Values from experiment

KBr (nominal value for 0.25-25 um passband) | measured | refractive index 1.5